Laboratory data

According to lab measurements, Al2O3 (ruby, ruby, 0.05 wt% Cr, 293 to 323 K) has a linear thermal expansion coefficient of 5.8 10⁻⁶/K.

According to lab measurements, Be (4 K) has a linear thermal expansion coefficient of 0.0009 10⁻⁶/K.

According to lab measurements, LaB6 (Pm-3m, CaB6 type) has a linear thermal expansion coefficient of 5.75 10⁻⁶/K.

In the laboratory, Cu0.55Ni0.45 (constantan, 57 wt% Cu, 43 wt% Ni) shows a linear thermal expansion coefficient of 14.9 10⁻⁶/K.

In the laboratory, Sc2O3 (cubic, 673 to 1473 K) shows a linear thermal expansion coefficient of 9.7 10⁻⁶/K.

In the laboratory, SiO2 (amorphous, silica glass, fibre) shows a linear thermal expansion coefficient of 0.54 10⁻⁶/K.

According to lab measurements, Bi (polycrystal, rhombohedral, 295 K) has a linear thermal expansion coefficient of 13 10⁻⁶/K.

According to lab measurements, Hf2SnC (polycrystal, 211 MAX phase) has a linear thermal expansion coefficient of 8.1 10⁻⁶/K.

In the laboratory, SiO2 (quartz, in the basal plane, 73 K) shows a linear thermal expansion coefficient of 5.6 10⁻⁶/K.

In the laboratory, Cr0.495V0.505 (well-annealed alloy, 50 wt% Cr, provisional values, 1000 K) shows a linear thermal expansion coefficient of 11.2 10⁻⁶/K.

In the laboratory, Y2O3 (2000 K) shows a linear thermal expansion coefficient of 11.1 10⁻⁶/K.

According to lab measurements, Be (P63/mmc, hcp, 273 to 373 K) has a linear thermal expansion coefficient of 12.3 10⁻⁶/K.

According to lab measurements, ZnS (P63mc, wurtzite 2H, average coefficient, 298 K) has a linear thermal expansion coefficient of 6.2 10⁻⁶/K.

According to lab measurements, MgO has a linear thermal expansion coefficient of 12 10⁻⁶/K.

According to lab measurements, W (commercially pure, 1366 K) has a linear thermal expansion coefficient of 5.04 10⁻⁶/K.

In the laboratory, La (1000 K) shows a linear thermal expansion coefficient of 11.3 10⁻⁶/K.

According to lab measurements, UO2 (Fm-3m, fluorite, 1273 K) has a linear thermal expansion coefficient of 10.1 10⁻⁶/K.

In the laboratory, BaSO4 (barite, along c, 298 to 1158 K) shows a linear thermal expansion coefficient of 17.2 10⁻⁶/K.

According to lab measurements, Zr0.949Y0.051O1.974 (ceramic, tetragonal, 4.7 wt% yttria, 99% dense, sintered with alumina aid) has a linear thermal expansion coefficient of 10 10⁻⁶/K.

In the laboratory, GaP (850 K) shows a linear thermal expansion coefficient of 6 10⁻⁶/K.

In the laboratory, Si3N4 (β, along a) shows a linear thermal expansion coefficient of 2.01 10⁻⁶/K.

According to lab measurements, SiO2 (β quartz, mean from 25 C, spans α-β transition, 298 to 848 K) has a linear thermal expansion coefficient of 27.8 10⁻⁶/K.

According to lab measurements, BaZr4P6O24 (average coefficient, in the basal plane) has a linear thermal expansion coefficient of 3.8 10⁻⁶/K.

According to lab measurements, TlCl0.6Br0.4 (mixed crystal at melting minimum; percent composition taken as mol%) has a linear thermal expansion coefficient of 50 10⁻⁶/K.